Experimental results

[measured] Fe0.942Si0.058 (saturation flux density, grain-oriented, 3 wt% Si, 298 K): saturation magnetisation = 2.01 T
[measured] Mg0.756Mn0.244Fe2O4: saturation magnetisation = 0.248 T
[measured] MnBi (high-temperature phase, 293 K): saturation magnetisation = 0.55 T
[measured] CuFe2O4 (tetragonal spinel): saturation magnetisation = 0.17 T
[measured] BaFe12O19 (P63/mmc, film, magnetoplumbite, epitaxial c-axis textured film on MgO (111)): saturation magnetisation = 0.42 T
[measured] MnAs (293 K): saturation magnetisation = 0.79 T
[measured] GdCo4 (amorphous, film, annealed in magnetic field): saturation magnetisation = 0.0804 T
[measured] Sm0.55Tb0.45FeO3: saturation magnetisation = 0.0126 T
[measured] Fe78Mo2B20 (amorphous, spontaneous polarisation, metallic glass, 298 K): saturation magnetisation = 1.3 T
[measured] Pr1Gd2Ga0.5Fe4.5O12 (garnet, 298 K): saturation magnetisation = 0.0152 T
[measured] NiFe2O4 (saturation flux density B_sat, 298 K): saturation magnetisation = 0.27 T
[measured] La2Fe14B (300 K): saturation magnetisation = 1.27 T
[measured] Y2.4Eu0.6Fe3.8Ga1.2O12 (film, garnet, epitaxial film, 298 K): saturation magnetisation = 0.0196 T
[measured] Fe3O4 (spinel, 300 K): saturation magnetisation = 0.599 T
[measured] Dy (extrapolated to 0 K, 0 K): saturation magnetisation = 3.764 T
[measured] CoFe2O4 (spinel, 0 K): saturation magnetisation = 0.597 T
[measured] Y2.3Eu0.66Tb0.04Fe3.85Ga1.15O12 (Ia-3d, film, garnet, 298 K): saturation magnetisation = 0.0179 T
[measured] NiFe2O4 (film, spinel, 14 um jet vapor deposited film, as-deposited): saturation magnetisation = 0.29 T
[measured] CoPt (bulk, 0 K): saturation magnetisation = 1 T
[measured] Ba3Co2Fe24O41 (Z-type, 298 K): saturation magnetisation = 0.335 T
[measured] Fe16N2 (α'', 4.2 K): saturation magnetisation = 2.3 T
[measured] Co (99% purity, annealed): saturation magnetisation = 1.79 T
[measured] Fe4N (film, γ', 91 nm polycrystalline film on Si(100), 5 K): saturation magnetisation = 1.742 T
[measured] MnBi (anisotropic permanent magnet sample): saturation magnetisation = 0.78 T